Laboratory data

formula & method & elastic constant C11 [GPa] \\
\hline
Pd (Fm-3m, fcc, 300 K) & experiment & 227 \\
Bi12SiO20 (cubic, 298 K) & experiment & 130 \\